Values from experiment

Measurements on InAsO4(H2O)2 (yanomamite, orthorhombic, calculated from X-ray cell) yield a density of 3.876 g/cm³. By experiment, one obtains for Zr (hcp, 298 K) a density of 6.49 g/cm³. Measurements on PbMoO4 yield a density of 6.83 g/cm³. By experiment, one obtains for OsSi (P213, FeSi type) a density of 13.71 g/cm³. Measurements on HgS (powder, artificial vermilion, specific gravity) yield a density of 8.09 g/cm³. By experiment, one obtains for Cs2PoCl6 a density of 3.82 g/cm³. Measurements on Si (Fd-3m, diamond, marked uncertain, 298 K) yield a density of 2.33 g/cm³. Measurements on NaCaBeSi2O6F (leucophanite) yield a density of 2.96 g/cm³.